| formula | standard entropy [J/(mol K)], measured |
|---|---|
| MgSiF6(H2O)6 (P21/c, monoclinic low-temperature form, 298.15 K) | 415 |